By experiment, one obtains for MnO (Fm-3m, NaCl type, chemical cell, above Neel temperature) a unit cell of a = 4.43 Å. Measurements on Mg (hcp) yield a unit cell of a = 3.2 Å. By experiment, one obtains for K2Se (Fm-3m, C1) a unit cell of a = 7.675 Å. By experiment, one obtains for YBa2Cu2.98Ni0.02O6.95 (ceramic, as-synthesized, slow cooled in O2) a unit cell of a = 3.819 Å, b = 3.887 Å, c = 11.69 Å.